Experimental results

compound	transition pressure (lab-measured) [GPa]
TiO2 (P42/mnm, rutile, to high-pressure phase I (considered fluorite structure), shock compression, along [110])	17
KAlGe3O8 (KAlSi3O8 type, to BaMn8O16 type, 1373 K)	3.5
K2Zn(SO4)2 (solid-solid transition, phases not named, 438 K)	0.1
Ba (Im-3m, bcc (Ba-I), to hcp (Ba-II), 298 K)	5.5
AgGaS2 (second pressure-induced transition, from the high-pressure phase formed at 4.2 GPa to an unspecified structure, 298 K)	11.6
S (to rhombohedral beta-Po structure, approximate)	160
USb (Fm-3m, NaCl type, to CsCl type)	9
Ho2O3 (C-type cubic, to B-type monoclinic)	9.5
ZnS (semiconductor to metal, 298 K)	15.6
AlPO4 (P3221, α (berlinite), to orthorhombic Cmcm structure, approximate)	13
TbSb (Fm-3m, NaCl type, to tP2-MnHg type, 298 K)	21
Na0.62WO3 (P4/mbm, tetragonal perovskite C4/mmb, singly tilted, to doubly tilted tetragonal I4/mmm, reversible)	1.8